| compound | superconducting temperature [K], experimental |
|---|---|
| Bi2Sr2CaCu2O8 (nominal) | 85 |
| Bi2Sr2CaCu2O8 (nominal oxygen) | 85 |
| Hg (R-3m, α-Hg) | 4.15 |
| Pb | 7.194 |
| Ta33.5Nb33.5Hf11Zr11Sc7.37Cr3.63 (Im-3m, bcc, arc-melted, nominal composition) | 7.6 |
| Bi2Sr2CaCu2O8 (film, annealed film, mainly this phase) | 80 |
| Hf11Nb33Ta34Ti11Zr11 (Im-3m) | 7.7 |
| SnMo6S8 (Chevrel, approximate) | 14 |
| CeNi2B2C | 0.1 |
| TlBa2CaCu2O7 (approximate) | 103 |
| Hf (P63/mmc, α, A3) | 0.128 |
| Mo5.25Nb0.75Se8 (hR15 (Mo6PbS8)) | 6.2 |